SbNbO4 ($E_g$ = 3.1 eV) is a wide-gap material.

MnNb3S6 is metallic, so its bandgap is 0 eV.

For NbS3 (P21/m), the bandgap is around 0.38 eV.

What is the bandgap of Nb5Sb4? It has none, as it is a metal.